Values from experiment

Pu (I4/mmm, δ', body-centered tetragonal, high-temperature phase) was studied experimentally, and its linear thermal expansion coefficient equals -65.6 10⁻⁶/K.

As measured, Mo (bcc, 273 to 373 K) is found to have a linear thermal expansion coefficient of 5.1 10⁻⁶/K.

W (body-centered cubic) was studied experimentally, and its linear thermal expansion coefficient equals 4.59 10⁻⁶/K.

As measured, Be (polycrystal, 153 to 273 K) is found to have a linear thermal expansion coefficient of 8.1 10⁻⁶/K.

As measured, W is found to have a linear thermal expansion coefficient of 4.59 10⁻⁶/K.

As measured, SrHfO3 (ceramic, orthorhombic perovskite, average over axes, 300 to 1100 K) is found to have a linear thermal expansion coefficient of 11.3 10⁻⁶/K.

SiO2 (amorphous, vitreous, 293 K) was studied experimentally, and its linear thermal expansion coefficient equals 0.35 10⁻⁶/K.

As measured, BeAl2O4 (alexandrite, Cr-doped laser rod) is found to have a linear thermal expansion coefficient of 6.8 10⁻⁶/K.

Mg (polycrystal, hot-extruded, 0.42% porosity) was studied experimentally, and its linear thermal expansion coefficient equals 28.7 10⁻⁶/K.

YBa2Cu3O7 (orthorhombic, along a) was studied experimentally, and its linear thermal expansion coefficient equals 14 10⁻⁶/K.

Al2O3 (ceramic, alumina) was studied experimentally, and its linear thermal expansion coefficient equals 8.8 10⁻⁶/K.

As measured, ZrO2 (P42/nmc, polycrystal, tetragonal, transformed cubic single crystal, second cycle, 1463 to 1773 K) is found to have a linear thermal expansion coefficient of 10.04 10⁻⁶/K.